Table 1. Band gap of some solids
Material	Eg (eV)
Hg3K	0
K2Ti6O13	3.5
Kr	11.61
LaOs2	0